## EuCu1.65Ge2.35 (I4/mmm, CeAl2Ga2 type)
Lab-measured results
unit cell: a = 4.212 Å, c = 10.336 Å

## Fe (fcc)
Lab-measured results
unit cell: a = 3.65 Å

## Ba3(VO4)2 (298 K)
Lab-measured results
unit cell: a = 5.78 Å, c = 21.34 Å

## S2N2
Lab-measured results
unit cell: a = 4.496 Å, b = 3.833 Å, c = 8.489 Å